Values from experiment

Task: give the experimental result for Eu (273 K).
Answer: resistivity 81 μΩ cm

Task: give the experimental result for TaC0.60 (γ).
Answer: resistivity 134 μΩ cm

Q: What resistivity has been measured for W (1000 K)?
A: 24 μΩ cm.

Task: give the experimental result for In0.99836Bi0.00164 (dilute solid solution of Bi in In, 290 K).
Answer: resistivity 9.3 μΩ cm

Task: give the experimental result for CrB (Cmcm, orthorhombic, Bf type).
Answer: resistivity 64 μΩ cm

Q: What resistivity has been measured for Ta (Im-3m, bcc, 293 K)?
A: 12 μΩ cm.

Q: What resistivity has been measured for NbSi2 (film, thin film, metal on polysilicon annealed at 800 C)?
A: 50 μΩ cm.

Q: What resistivity has been measured for Cu (soft conductor copper, 293 K)?
A: 1.8 μΩ cm.

Task: give the experimental result for Cu (spectrographically pure, 293 K).
Answer: resistivity 1.7 μΩ cm

Task: give the experimental result for U (α, along [010], 298 K).
Answer: resistivity 25 μΩ cm

Task: give the experimental result for Fe (ideal bulk value, residual part excluded, 298 K).
Answer: resistivity 9.8 μΩ cm

Task: give the experimental result for Rb2Pt(CN)4(FHF)0.4 (conductivity along Pt chain).
Answer: resistivity 435 μΩ cm

Q: What resistivity has been measured for Ti0.99788Mn0.00212 (P63/mmc, polycrystal, hcp, arc-melted, no heat treatment, 273 K)?
A: 46 μΩ cm.

Task: give the experimental result for Al (fcc, 293 K).
Answer: resistivity 2.7 μΩ cm

Q: What resistivity has been measured for Sb (electrical conductivity)?
A: 39 μΩ cm.

Q: What resistivity has been measured for Bi (273 K)?
A: 106 μΩ cm.

Q: What resistivity has been measured for Pt (ideally pure element, intrinsic part, 295 K)?
A: 10 μΩ cm.

Task: give the experimental result for Ni0.438Fe0.562 (nominal 45 wt% Ni).
Answer: resistivity 45 μΩ cm

Q: What resistivity has been measured for C6HNO3 (conductivity, in the basal plane, 298 K)?
A: 7.7 μΩ cm.

Task: give the experimental result for Pb (293 K).
Answer: resistivity 21 μΩ cm

Task: give the experimental result for Cu (high purity, given as conductivity, 300 K).
Answer: resistivity 1.7 μΩ cm

Task: give the experimental result for NbB2 (hexagonal).
Answer: resistivity 32 μΩ cm

Task: give the experimental result for Pt0.8481Ir0.1519.
Answer: resistivity 28 μΩ cm

Task: give the experimental result for K (173 K).
Answer: resistivity 3.7 μΩ cm